compound & method & elastic constant C13 [GPa] \\
\hline
Zr (298 K) & experiment & 65 \\
HIO3 (α) & experiment & 11 \\
AlN & experiment & 99 \\
Bi (adiabatic, 301 K) & experiment & 24 \\
H2O (P63/mmc, ice Ih, adiabatic, 257 K) & experiment & 5.8 \\
K2Pt(CN)4Br0.3(H2O)3 (zero sound, protonated, tetragonal, 290 K) & experiment & 20 \\
Hf (73 K) & experiment & 66 \\
K2SO4 (orthorhombic, 293 K) & experiment & 21 \\
MgSiO3 (enstatite, 298 K) & experiment & 54 \\
Mn2SiO4 (700 K) & experiment & 89 \\
ZrSiO4 (zircon) & experiment & 150 \\
Bi2ZnB2O7 (orthorhombic, 298 K) & experiment & 63 \\
Lu (P63/mmc, hcp, 147.4 K) & experiment & 28 \\
Ag2Al (P63/mmc, hcp, adiabatic, 298 K) & experiment & 75 \\
Fe2SiO4 (fayalite, 440 K) & experiment & 97 \\
TeO2 & experiment & 22 \\